Laboratory data

- Mo0.841Hf0.159 (77 K): Vickers hardness (measured) 689 kgf/mm²
- Cr2O3 (R-3c, eskolaite, approximate value): Vickers hardness (measured) 3200 kgf/mm²
- MoNbTaV (Im-3m, bcc): Vickers hardness (measured) 504 kgf/mm²
- Au (polycrystal, wrought, 99.99% pure, 45% elongation): Vickers hardness (measured) 25 kgf/mm²